Values from experiment

## Na0.7K0.3Cl (directly measured bulk density, includes Schottky defects)
Measured results
density: 2.0683 g/cm³

## GaAs (300 K)
Measured results
density: 5.32 g/cm³

## CuS (P63/mmc, covellite, natural, 0.14% Fe, 0.11% insoluble)
Measured results
density: 4.76 g/cm³

## BaAl2Si2O8 (hexagonal celsian, synthetic, 96 mol% celsian)
Measured results
density: 3.303 g/cm³

## CaSiO3 (P21, parawollastonite)
Measured results
density: 2.913 g/cm³

## TiB2 (powder, reinforcement particulate)
Measured results
density: 4.5 g/cm³

## Ti2InC (P63/mmc, theoretical density from lattice parameters)
Measured results
density: 6.2 g/cm³

## Al3(OH)3(PO4)2(H2O)5 (wavellite)
Measured results
density: 2.35 g/cm³

## Pb2U5O17(H2O)4 (curite, natural mineral specimen)
Measured results
density: 7.26 g/cm³

## Bi2Te3 (R-3m, maximum-melting composition, slightly Bi-rich, 293 K)
Measured results
density: 7.8587 g/cm³

## ZrH2 (listed for the tritide)
Measured results
density: 5.67 g/cm³

## Pd (293 K)
Measured results
density: 12.132 g/cm³

## BaCe2(CO3)3F2 (P63/mmc, cordylite)
Measured results
density: 4.1 g/cm³

## CuInSe2 (F-43m, zincblende (high-temperature))
Measured results
density: 5.55 g/cm³

## Sc3In (P63/mmc, hexagonal)
Measured results
density: 4.38 g/cm³

## Ag0.81In0.14Cd0.05 (15 mass% In, 5 mass% Cd, 298 K)
Measured results
density: 10.17 g/cm³

## WC (ceramic, bulk density)
Measured results
density: 15.7 g/cm³

## Ag0.879Pt0.121 (polycrystal, annealed)
Measured results
density: 11.8 g/cm³

## TiSi2 (Fddd, C54)
Measured results
density: 4.02 g/cm³

## Na4P2O7
Measured results
density: 2.5 g/cm³

## PtO2 (P-3m1, powder, α, CdI2 type, X-ray density)
Measured results
density: 10.9 g/cm³

## K (293 K)
Measured results
density: 0.855 g/cm³

## Pt (initial density of shock-test samples)
Measured results
density: 21.4 g/cm³

## SbCl3 (Pnma, from unit cell)
Measured results
density: 3.14 g/cm³

## PbCl2 (specific gravity)
Measured results
density: 5.85 g/cm³

## TaTe2 (monoclinic, 298 K)
Measured results
density: 9.4 g/cm³

## S4N4 (P21/c, monoclinic)
Measured results
density: 2.2 g/cm³

## SrI2 (Eu2+-doped)
Measured results
density: 4.6 g/cm³

## CaMnSiO4 (Pnma, glaucochroite, olivine type, from X-ray cell)
Measured results
density: 3.49 g/cm³

## Mg2MnO2(BO3) (Pbam, fredrikssonite, measured specific gravity, natural mineral)
Measured results
density: 3.84 g/cm³

## MoSi2 (β, CrSi2 type)
Measured results
density: 6.32 g/cm³

## Ag0.9760Zn0.0240 (298 K)
Measured results
density: 10.439 g/cm³